Values from experiment

compound, source, unit cell
EuSe, experimental, a = 6.19 Å
"Tb (P63/mmc, hcp)", experimental, "a = 3.6 Å, c = 5.7 Å"
"CuFeS2 (I-42d, E1_1 type)", experimental, "a = 5.27 Å, c = 10.39 Å"
KTaO3 (cP5), experimental, a = 3.99 Å
"CdEr2S4 (Fd-3m, spinel)", experimental, a = 11.2 Å
"Ca3(PO4)2 (R-3m, γ (tuite structure), synthetic)", experimental, "a = 5.25 Å, c = 18.67 Å"
FeOOH (goethite), experimental, "a = 4.6 Å, b = 9.96 Å, c = 3.03 Å"
"Sb3O6(OH) (Fd-3m, stibioconite)", experimental, a = 10.26 Å
AgO, experimental, "a = 5.86 Å, b = 3.48 Å, c = 5.5 Å"
"Mg2Ba (P63/mmc, C14)", experimental, "a = 6.64 Å, c = 10.65 Å"
Ba(NO2)2(H2O) (P61), experimental, "a = 7.08 Å, c = 17.97 Å"
"YBa2Cu3O6.66 (powder, orthorhombic)", experimental, "a = 3.83 Å, b = 3.88 Å, c = 11.71 Å"
"GaP (F-43m, zincblende, 298 K)", experimental, a = 5.44 Å
"LiOsO3 (R-3c, centrosymmetric R-3c, 300 K)", experimental, "a = 5.07 Å, c = 13.22 Å"
"W0.25Ta0.75Se2 (R-3m, powder, CdCl2 type)", experimental, "a = 3.41 Å, c = 19.13 Å"
"YFe8.5Cr3.5 (I4/mmm, ThMn12 type)", experimental, "a = 8.44 Å, c = 4.75 Å"
Sn3P2S8 (cubic), experimental, a = 13.55 Å
"FeSe2 (marcasite, 298 K)", experimental, b = 5.78 Å
"FePt (P4/mmm, L1_0)", experimental, "a = 3.85 Å, c = 3.71 Å"
"FeS2 (Pa-3, pyrite, natural mineral)", experimental, a = 5.43 Å
"Sm3Ni13B2 (P6/mmm, 298 K)", experimental, c = 10.97 Å
Pb(Fe0.5Nb0.5)O3, experimental, a = 4.02 Å
"BaAl2O4 (hexagonal, subcell; superstructure doubles a)", experimental, a = 5.22 Å
Mg1.14Fe0.86SiS4 (orthorhombic), experimental, "a = 12.59 Å, b = 7.33 Å, c = 5.87 Å"